- CuBr (β, 694 to 743 K): activation energy of ionic conduction (measured) 0.26 eV
- AgBr (for Ag, 573 to 683 K): activation energy of ionic conduction (measured) 0.97 eV
- MgAl2O4 (conductivity at least partly ionic, 1173 to 1333 K): activation energy of ionic conduction (measured) 1.23 eV
- Li7P2S8I (for Li): activation energy of ionic conduction (measured) 0.31 eV
- La0.93Ca0.07F2.93 (ceramic, LaF3 type solid solution, for F, 424 to 654 K): activation energy of ionic conduction (measured) 0.41 eV
- La0.9Sr0.1Ga0.8Ni0.2O3 (in air, for O): activation energy of ionic conduction (measured) 1 eV
- Ce0.9Gd0.05Y0.05O1.95 (Fm-3m, fluorite, for O): activation energy of ionic conduction (measured) 0.92 eV
- KBr (intrinsic): activation energy of ionic conduction (measured) 1.97 eV
- CaF2 (473 to 833 K): activation energy of ionic conduction (measured) 0.8 eV
- CaZr0.9In0.1O3 (oxide-ion conduction, ±0.5 eV, for O): activation energy of ionic conduction (measured) 2.5 eV
- CsCl (polycrystal, α, from fit of sigma, 743 to 853 K): activation energy of ionic conduction (measured) 0.95 eV
- Ag2S (phase above 170 °C, for Ag): activation energy of ionic conduction (measured) 0.05 eV
- Li2SO4 (high-conductivity form, 575-860 °C, for Li): activation energy of ionic conduction (measured) 0.4 eV
- Ce0.71Sm0.29O1.855 (Fm-3m, ceramic, fluorite, for O): activation energy of ionic conduction (measured) 1.03 eV
- Ce0.9Sm0.1O1.95 (Fm-3m, fluorite, for O): activation energy of ionic conduction (measured) 0.66 eV
- NaF (intrinsic, for F): activation energy of ionic conduction (measured) 2.82 eV
- KF (intrinsic): activation energy of ionic conduction (measured) 2.35 eV
- Ba7Nb3.8Mo1.2O20.1 (ceramic, bulk conductivity, dry air, for O, 579 to 675 K): activation energy of ionic conduction (measured) 0.41 eV
- (ZrO2)0.88(Y2O3)0.12 (for O, 1123 to 1273 K): activation energy of ionic conduction (measured) 1.04 eV
- NaCl (extrinsic, lower-temperature region, for Na): activation energy of ionic conduction (measured) 0.77 eV
- Li3N (for Li): activation energy of ionic conduction (measured) 0.45 eV
- LiBr (intrinsic, high-temperature range, 623 to 773 K): activation energy of ionic conduction (measured) 1.215 eV
- Hg0.75Bi0.25F2.25 (for F): activation energy of ionic conduction (measured) 0.44 eV
- LiHf2(PO4)3 (polycrystal, for Li, 358 to 503 K): activation energy of ionic conduction (measured) 0.39 eV
- LiI (extrinsic, low-temperature range, 303 to 423 K): activation energy of ionic conduction (measured) 0.3645 eV
- Gd0.2Ce0.8O1.9 (Fm-3m, ceramic, fluorite, high-temperature range, for O): activation energy of ionic conduction (measured) 0.72 eV
- AgBr (for Ag, 523 to 692 K): activation energy of ionic conduction (measured) 0.95049 eV
- TlI (polycrystal, β, 363 to 436 K): activation energy of ionic conduction (measured) 0.41 eV
- Ba3Ca1.18Nb1.82O8.73 (Fm-3m, proton conduction, for H): activation energy of ionic conduction (measured) 0.52 eV
- Al2O3 (R-3c, α, extrinsic, for Al): activation energy of ionic conduction (measured) 2.47 eV
- Ag2S (β, above 177 C, for Ag): activation energy of ionic conduction (measured) 0.05 eV
- Th0.98Ca0.02O1.98 (ceramic, fluorite, total conductivity in air, below 1100 C, for O): activation energy of ionic conduction (measured) 1.18 eV